CsInSn2S6 is known to have a band gap of around 2.47 eV.

Cesium monoxide's band gap is 2.0 eV.